When Ta5Si3 (β, congruent) is measured, the melting point is 2550 °C.
When Rn (freezing point seen by colour change) is measured, the melting point is -71 °C.